Experimental results

Y2O3 (at 589 nm, cubic) | measured | refractive index 1.9
Ca3Cr2(SiO4)0.61(OH)9.56 (powder, at 589 nm, hydrogarnet) | measured | refractive index 1.7
(Co(NH3)4(NO2)2)3Co(NO2)6 (trans isomer cation, greatest principal value) | measured | refractive index 1.8
KNbO3 (at 514.5 nm, orthorhombic, along c, 298 K) | measured | refractive index 2.2
ZnGeP2 (at 1600 nm, in the basal plane) | measured | refractive index 3.2
Na0.784Ca0.216Al1.216Si2.784O8 (at 589 nm, plagioclase (oligoclase), high-temperature, middle principal value) | measured | refractive index 1.5
Si (infrared material) | measured | refractive index 3.4
KF (Fm-3m, at 589 nm, NaCl type, 291 K) | measured | refractive index 1.4
Si (at 450 nm, 300 K) | measured | refractive index 4.8
CePO4 (at 589 nm, monazite, natural mineral, mixed rare earths, greatest principal value) | measured | refractive index 1.8
YVO4 (at 589 nm, middle principal value) | measured | refractive index 2
LiNbO3 (at 632.8 nm, along c) | measured | refractive index 2.2